Reported measurements

In the laboratory, Pb9Sb10S23ClO0.5 (pillaite, calculated from X-ray cell) shows a density of 5.77 g/cm³.

According to lab measurements, P (white (yellow) phosphorus, 298 K) has a density of 1.822 g/cm³.

According to lab measurements, Ac (Fm-3m, fcc, 298 K) has a density of 10.07 g/cm³.

According to lab measurements, FeTiO3 (R-3, ilmenite, theoretical (X-ray) density) has a density of 4.79 g/cm³.

In the laboratory, SrTiO3 (perovskite) shows a density of 5.12 g/cm³.

According to lab measurements, Th(SO4)2 (290 K) has a density of 4.225 g/cm³.

In the laboratory, Ag2S (P21/c, α, monoclinic) shows a density of 7.234 g/cm³.

According to lab measurements, Al2Si2O5(OH)4 (kaolinite, specific gravity of pigment) has a density of 2.6 g/cm³.